Experimental results

| formula | activation energy of diffusion [kJ/mol], experimental |
|---|---|
| Mg2SiO4 (forsterite, in O2, orientation unknown, for O, 1273 to 1773 K) | 378 |
| CaAl2Si2O8 (anorthite, 18O tracer, CO/CO2 gas at 0.1 MPa, natural An94Ab4, for O, along [010], 1273 to 1573 K) | 162 |
| Al (intrinsic Si diffusivity, 0-0.5 at.% Si, for Si, 753 to 893 K) | 140 |
| W (for O) | 100 |
| Fe0.94Zn0.06 (interdiffusion, for Zn, 1068 to 1169 K) | 240 |
| Ag (for Au, 929 to 1178 K) | 194 |
| CdO (for Cd) | 328 |
| Ag (for Pb, 973 to 1073 K) | 160 |